Experiment gives HgIn2Te4 (I-4, defect chalcopyrite, 298 K) a density of 6.34 g/cm³.
Experiment gives Sm (alpha, rhombohedral) a density of 7.54 g/cm³.
Experiment gives Na4Al3Si3O12Cl (sodalite) a density of 2.27 g/cm³.
Experiment gives PuOs2 (P63/mmc, MgZn2 type) a density of 19.2 g/cm³.